Experimental results

## Ca2B5O9Cl(H2O) (hilgardite-4M)
Measured results
monoclinic angle β: 90.02 °

## ZnAgPO4 (beryllonite type)
Measured results
monoclinic angle β: 90.25 °

## Pb0.5Cr5Te8 (monoclinic)
Measured results
monoclinic angle β: 104.68 °

## CaMg(SiO3)2 (diopside, approximate value, composition Di100-90)
Measured results
monoclinic angle β: 106 °